- CaAl2Si2O7(OH)2(H2O) (at 589 nm, lawsonite, gamma minus alpha): birefringence (experimental) 0.02
- Mg3Si4O10(OH)2 (at 589 nm, talc, monoclinic): birefringence (experimental) 0.05